BaZr0.8075Ce0.0425Y0.15O3 (perovskite, oxygen-deficient (O3-delta), same dry and wet) | measured | linear thermal expansion coefficient 8 10⁻⁶/K
Cr (473 K) | measured | linear thermal expansion coefficient 9.1 10⁻⁶/K
Ir (fcc, 290 to 373 K) | measured | linear thermal expansion coefficient 6.58 10⁻⁶/K
Cd (hcp) | measured | linear thermal expansion coefficient 28.8 10⁻⁶/K
CaO (900 K) | measured | linear thermal expansion coefficient 13.5 10⁻⁶/K
Fe0.966Ni0.034 (3.6 wt% Ni, 293 to 373 K) | measured | linear thermal expansion coefficient 10.9 10⁻⁶/K
MgO (393 K) | measured | linear thermal expansion coefficient 11.4 10⁻⁶/K
Ba8Ag4.4Ge41.3 (clathrate type I, 100 to 300 K) | measured | linear thermal expansion coefficient 12.56 10⁻⁶/K
In (293 K) | measured | linear thermal expansion coefficient 32.4 10⁻⁶/K
Si3N4 (substrate material) | measured | linear thermal expansion coefficient 4 10⁻⁶/K
NaClO3 (P213, 298 K) | measured | linear thermal expansion coefficient 41.1 10⁻⁶/K
Al2TiO5 (pseudobrookite, Cmcm setting, along a, 293 to 793 K) | measured | linear thermal expansion coefficient -2.9 10⁻⁶/K
Sr2Fe1.5Mo0.5O6 (perovskite, oxygen-deficient, in air, 473 to 1473 K) | measured | linear thermal expansion coefficient 18.1 10⁻⁶/K
MoSi2 (tetragonal, along c, 293 to 1073 K) | measured | linear thermal expansion coefficient 9.7 10⁻⁶/K
Ta5Si3 (T2, along a, 293 to 1273 K) | measured | linear thermal expansion coefficient 5.5 10⁻⁶/K
SiO2 (amorphous, film, plasma-enhanced CVD film) | measured | linear thermal expansion coefficient 2.3 10⁻⁶/K
U (α, orthorhombic, along b, 298 to 923 K) | measured | linear thermal expansion coefficient -9.3 10⁻⁶/K
Ni3P (300 to 1073 K) | measured | linear thermal expansion coefficient 12.65 10⁻⁶/K
Al (298 to 373 K) | measured | linear thermal expansion coefficient 23.9 10⁻⁶/K
Zn (polycrystal, rolled, 273 to 373 K) | measured | linear thermal expansion coefficient 31 10⁻⁶/K
Co (298 K) | measured | linear thermal expansion coefficient 13.9 10⁻⁶/K
BeO (along a, 301 to 1405 K) | measured | linear thermal expansion coefficient 9.9 10⁻⁶/K
Si (cubic, 1400 K) | measured | linear thermal expansion coefficient 4.42 10⁻⁶/K
Mg2Al4Si5O18 (ceramic, cordierite, 298 to 1373 K) | measured | linear thermal expansion coefficient 2.7 10⁻⁶/K
Al2O3 (R-3c, α (corundum), along c, 273 to 800 K) | measured | linear thermal expansion coefficient 7.96 10⁻⁶/K
La0.99Sr0.01Nb0.99Al0.01O4 (I41/a, tetragonal scheelite-type, average above the monoclinic-tetragonal transition; slightly oxygen-deficient (O4-delta)) | measured | linear thermal expansion coefficient 6.4 10⁻⁶/K
Mn (α, 800 K) | measured | linear thermal expansion coefficient 35.9 10⁻⁶/K
Ho (in the basal plane, 300 K) | measured | linear thermal expansion coefficient 5 10⁻⁶/K
ThO2 (300 to 771 K) | measured | linear thermal expansion coefficient 8.7 10⁻⁶/K
TiO2 (P42/mnm, rutile, along c) | measured | linear thermal expansion coefficient 9 10⁻⁶/K
BeO (ceramic, 291 to 1255 K) | measured | linear thermal expansion coefficient 8.82 10⁻⁶/K
AlPO4 (berlinite, linear term of quadratic expansion, along a) | measured | linear thermal expansion coefficient 15.9 10⁻⁶/K